Experimental results

- Mo0.62Os0.38 (σ, calorimetric): Debye temperature (experimental) 371 K
- Sm (low-temperature limit): Debye temperature (experimental) 169 K
- NiSe2 (near 0 K, from T^3 law, calorimetric): Debye temperature (experimental) 297 K
- Ni (fcc): Debye temperature (experimental) 375 K
- Zn (high-T fit to heat capacity near half the Debye temperature, calorimetric): Debye temperature (experimental) 235 K
- C (Fd-3m, diamond, not from elastic moduli): Debye temperature (experimental) 2219 K
- Eu (Im-3m, bcc): Debye temperature (experimental) 127 K
- HoB12 (diffraction): Debye temperature (experimental) 870 K
- CaMg(CO3)2 (Hill average from single-crystal elastic constants, elastic, 298 K): Debye temperature (experimental) 602.5 K
- Ba8Ga16Ge30 (diffraction): Debye temperature (experimental) 275 K
- Bi2Se3: Debye temperature (experimental) 180 K
- Am (low-temperature limit, calorimetric): Debye temperature (experimental) 121 K
- Si: Debye temperature (experimental) 630 K
- Zn (from sound velocities, elastic): Debye temperature (experimental) 305 K
- C (graphite, low-temperature limit, near 0 K, calorimetric): Debye temperature (experimental) 420 K
- Zn (room temperature fit, calorimetric, 298 K): Debye temperature (experimental) 250 K
- As2Se3 (amorphous, low-temperature limit): Debye temperature (experimental) 144 K
- O2 (solid, from heat capacity near T = half theta, calorimetric): Debye temperature (experimental) 90 K
- W (from heat capacity at T near half the Debye temperature, calorimetric): Debye temperature (experimental) 315 K
- YB66 (Fm-3c, from elastic constants, elastic): Debye temperature (experimental) 1300 K
- H2O (hexagonal ice, calculated from elastic constants, elastic): Debye temperature (experimental) 299 K
- Ir (calorimetric): Debye temperature (experimental) 285 K
- Ag (calorimetric): Debye temperature (experimental) 229 K
- Si (Fd-3m, diamond cubic, from low-temperature specific heat, calorimetric): Debye temperature (experimental) 647 K
- CdS (300 K): Debye temperature (experimental) 280 K
- ZnO (approximate high-temperature limit, calorimetric): Debye temperature (experimental) 706 K
- Cl (solid, measured at about half the Debye temperature): Debye temperature (experimental) 115 K
- Hg (solid, Debye fit to specific heat over the temperature range, calorimetric, 31 to 232 K): Debye temperature (experimental) 97 K
- Si (diamond): Debye temperature (experimental) 658 K
- Zn: Debye temperature (experimental) 234 K
- Pb0.47Sn0.53Te (Fm-3m, 6.6e+19 carriers per cm³, NaCl type, elastic): Debye temperature (experimental) 180 K
- Nb: Debye temperature (experimental) 281 K